Reported measurements

LiNi0.5Mn1.5O4 (spinel) was studied experimentally, and its unit cell equals a = 8.17 Å.

BaBi4Ti4O15 (I4/mmm, Aurivillius, tetragonal) was studied experimentally, and its unit cell equals a = 3.864 Å, c = 41.76 Å.

Cd2Nb2O7 (cubic, 298 K) was studied experimentally, and its unit cell equals a = 10.372 Å.

As measured, RbCu4S3 (P4/mmm, KCu4S3 type) is found to have a unit cell of a = 3.928 Å, c = 9.43 Å.

Ni5P2 (hP168) was studied experimentally, and its unit cell equals a = 13.22 Å, c = 24.632 Å.

As measured, PrO1.81 (fcc) is found to have a unit cell of a = 5.478 Å.

Nb (bcc) was studied experimentally, and its unit cell equals a = 3.29 Å.

K2Pb(SO4)2 (trigonal) was studied experimentally, and its unit cell equals c = 20.863 Å.